Laboratory data

- NiSi (η, B31): unit cell (measured) a = 5.18 Å, b = 5.62 Å, c = 3.34 Å
- Cu3ScSe3 (P-3, trigonal): unit cell (measured) a = 3.85 Å, c = 6.26 Å
- Cu0.32In1.74Ga0.84S4 (P-3m1, CIGS4, ZnIn2S4 type I): unit cell (measured) a = 3.82 Å, c = 12.18 Å
- PbO2 (P42/mnm, powder, rutile): unit cell (measured) a = 4.96 Å, c = 3.38 Å